formula	monoclinic angle β (experimental) [°]
NiSe1.275 (powder, monoclinic, distorted NiAs type, 293 K)	90.63
CaMgUO2(CO3)3(H2O)12 (swartzite)	99.43
Zr0.95Ce0.05O2 (monoclinic, hydrothermally treated at 1400 C)	99.13
Fe2(MoO4)3 (monoclinic, space group setting P21/a)	125.25
CsMo2P3O13 (β)	107.06
Ca5Si6O17(H2O)5 (clinotobermorite 11 A, monoclinic subcell, A2/m setting)	97.3
MnBe(PO4)(OH) (väyrynenite)	102.7
TlZrF5	123.99
Li2FeSiO4 (monoclinic, annealed at 800 C)	99.2
NaNb10O18	110.48
Pb5Sb3AsS11 (lopatkaite, monoclinic)	100.71
YBO3 (L-YBO3 (low-temperature, vaterite-type))	112.9